SnO by measurement -> formation enthalpy -66.2 kcal/mol
CoCl2 by measurement -> formation enthalpy -76.48 kcal/mol
Ca3Al2Si2O10 (298 K) by measurement -> formation enthalpy -1329 kcal/mol
CaCl2(CaO)2 (298 K) by measurement -> formation enthalpy -505 kcal/mol
MoO2Br2 (298 K) by measurement -> formation enthalpy -150.4 kcal/mol
RbF(H2O)0.333 (298 K) by measurement -> formation enthalpy -156.12 kcal/mol
TbAs (Fm-3m, NaCl structure) by measurement -> formation enthalpy -75 kcal/mol
(NH4)2SO4 (mascagnite) by measurement -> formation enthalpy -282.2 kcal/mol